Values from experiment

## Mg2SiO4 (forsterite)
Experimental results
melting point: 1888 °C

## Yb2SiO5
Experimental results
melting point: 2000 °C

## NiB (orthorhombic)
Experimental results
melting point: 1020 °C

## ZrO2 (Fm-3m, cubic fluorite)
Experimental results
melting point: 2700 °C

## Tl9BiSe6 (I4/mcm, congruent)
Experimental results
melting point: 519 °C

## Pa
Experimental results
melting point: 1580 °C

## ZrC
Experimental results
melting point: 3490 °C

## Cu0.530Ni0.470 (nominal Cu-45 wt% Ni)
Experimental results
melting point: 1222 °C

## Tl2S3 (approximate)
Experimental results
melting point: 260 °C

## LaC2 (CaF2 type)
Experimental results
melting point: 2356 °C

## Co2B
Experimental results
melting point: 1265 °C

## Ir
Experimental results
melting point: 2459 °C